- Fe2O3 (at 590 nm, mean value, strongly anisotropic): reflectance (lab-measured) 25.7 %
- Pb14As6S23 (at 546 nm, jordanite, natural mineral, greatest principal value): reflectance (lab-measured) 39.6 %
- Na8(AlSiO4)6Cl2 (at 12000 nm, sodalite): reflectance (lab-measured) 9 %
- CaFe3Si2O8(OH) (at 400 nm, ilvaite, R2, maximum for polarised light): reflectance (lab-measured) 10.4 %
- TiO2 (P42/mnm, rutile, visible light, wavelength not stated; natural mineral, in the basal plane): reflectance (lab-measured) 20 %
- Ba (at 600 nm, smooth surface, 298 K): reflectance (lab-measured) 51 %
- SiO (amorphous, at 10000 nm): reflectance (lab-measured) 27 %
- Ag3Mn2Pb4Sb7As4S24 (P21/c, at 548.3 nm, oyonite, Rmax of bireflectant section): reflectance (lab-measured) 38.9 %